Dimanganese boride is a metal, with no bandgap.

Dinickel boride has a bandgap of 0 eV. It is a metal.

B₄Ir₄Tm is a metal, with no bandgap.

Cs₃BAs₂ exhibits a bandgap of 1.8 eV.

ThPd₂B₂C has a bandgap of 0 eV. It is a metal.

Cs₂Au₂Br₆ has a bandgap of approximately 1.6 eV.